| Compound | E_g (eV) |
|---|---|
| strontium sulfide | 4.1 |
| Ce3Cl(SiS4)2 | 2.77 |